Experiments find that ZrCl4 (P2/c, monoclinic, 298 K) has a formation enthalpy of -979.8 kJ/mol.
Experiment gives ZnSe (cubic) a formation enthalpy of -168 kJ/mol.
Experiments find that CrN (298 K) has a formation enthalpy of -125 kJ/mol.
Experiment gives Co0.756Al0.244(OH)2(CO3)0.1202(NO3)0.0036(H2O)0.710 (hydrotalcite, 298 K) a formation enthalpy of -967.89 kJ/mol.
Experiment gives NaF (298 K) a formation enthalpy of -574 kJ/mol.
Experiment gives NaCN (cubic) a formation enthalpy of -87.49 kJ/mol.
Experiments find that V3Si (cubic) has a formation enthalpy of -150.7 kJ/mol.
Experiment gives Mn3C (298 K) a formation enthalpy of -15.048 kJ/mol.